What is the band gap of Ag8GeTe6? It is 0.43 eV.

Cs2CdGe3S8 has a 3.38 eV band gap.